compound, source, Vickers hardness [kgf/mm²]
"BN (F-43m, cubic (c-BN))", measured, 4700
"Zr (polycrystal, electron-beam melted, 690 ppm O, 22 ppm N)", measured, 140
"CoCrFeMnNi (polycrystal, fcc, as-printed by laser powder bed fusion, micro-cracked, 298 K)", measured, 226
Ta, measured, 80
"C (Fd-3m, diamond)", measured, 8000
"Ta (Im-3m, bcc, 300 g load)", measured, 119
Pt0.798Ir0.202 (20 wt% Ir), measured, 200
"Co (99.9% Co, 293 K)", measured, 225
Au0.899Pt0.101 (soft condition), measured, 45
"Ti0.35Al0.65N (film, HV0.05, 1.3-1.8 um PVD coating on cemented carbide)", measured, 3140
"NiS (millerite, parallel to elongation)", measured, 254
"B4C (ceramic, microhardness, fused or hot-pressed)", measured, 3700